{"formula": "Si0.5Ge0.5 (film, strained superlattice, on Si0.75Ge0.25 buffer, with Si, Si0.5Ge0.5's edge is higher)", "source": "lab-measured", "size of the conduction band offset [meV]": 165}
{"formula": "(Al0.7Ga0.3)0.5In0.5P (film, between Gamma conduction valleys, not the X minima, with Al0.53In0.47P, Al0.53In0.47P's edge is higher, 12 K)", "source": "lab-measured", "size of the conduction band offset [meV]": 200}
{"formula": "Zn0.8Cd0.2Se (with ZnS0.08Se0.92)", "source": "lab-measured", "size of the conduction band offset [meV]": 305}
{"formula": "Zn0.85Cd0.15Se (film, pseudomorphic strained layers on relaxed ZnSe, with Zn0.84Mn0.16Se)", "source": "lab-measured", "size of the conduction band offset [meV]": 208}
{"formula": "Al0.46In0.54As (film, MOVPE, from self-consistent Schrodinger-Poisson analysis, with InP, Al0.46In0.54As's edge is higher, 4.5 K)", "source": "lab-measured", "size of the conduction band offset [meV]": 384}
{"formula": "ZnSe (film, MBE ZnSe on n-type GaAs; varies with growth conditions, with GaAs, ZnSe's edge is higher)", "source": "lab-measured", "size of the conduction band offset [meV]": 150}
{"formula": "Zn0.78Cd0.22S (with ZnS)", "source": "lab-measured", "size of the conduction band offset [meV]": 240}
{"formula": "InAs0.52P0.48 (film, strained quantum well, with InP)", "source": "lab-measured", "size of the conduction band offset [meV]": 160}